BaSn2S5
Gap: 2.35 eV

SnTe
Gap: 0.18 eV